Values from experiment

| composition | optical gap [eV], measured |
|---|---|
| SnO2 (tetragonal, absorption edge, (001) wafer 0.5 mm thick, optical transmittance, in the basal plane) | 3.47 |
| CaTaO2N (powder, perovskite, from absorption onset wavelength, diffuse reflectance) | 2.4 |